Laboratory data

[measured] Nb5Si3 (tetragonal): unit cell = a = 6.578 Å, c = 11.906 Å
[measured] SnS1.6Se0.4 (P-3m1, CdI2 type (C6)): unit cell = a = 3.678 Å, c = 5.961 Å
[measured] ErNa3(P3O9)2(H2O)9 (R-3c): unit cell = a = 30.99 Å, c = 12.887 Å
[measured] Se (286 K): unit cell = a = 4.35 Å, c = 4.95 Å
[measured] B4C (rhombohedral, hexagonal axes): unit cell = a = 5.6 Å, c = 12.07 Å
[measured] NaFe2Al(PO4)3 (ferrorosemaryite): unit cell = a = 11.838 Å, b = 12.347 Å, c = 6.297 Å
[measured] Tl (Im-3m, β (bcc), high-temperature phase, above 230 C): unit cell = a = 3.879 Å
[measured] InN (P63mc, film, wurtzite, In-polar c-plane film on GaN buffer, in-plane strain +6.50e-4): unit cell = a = 3.54 Å, c = 5.699 Å
[measured] KCeF4 (Fm-3m, α, cubic): unit cell = a = 5.894 Å
[measured] Co (γ (β), face-centered cubic): unit cell = a = 3.544 Å
[measured] EuBr3 (PuBr3 type): unit cell = b = 12.712 Å
[measured] RbC60 (body-centred orthorhombic polymer (ortho-I)): unit cell = a = 9.138 Å
[measured] Sm2S3 (α): unit cell = a = 7.382 Å, b = 15.378 Å, c = 3.974 Å
[measured] RbBr (298 K): unit cell = a = 6.854 Å
[measured] K3NaFeCl6 (R-3c, rinneite): unit cell = a = 12.024 Å, c = 13.852 Å
[measured] Gd3Co11B4 (P6/mmm, Ce3Co11B4 type, 298 K): unit cell = a = 5.087 Å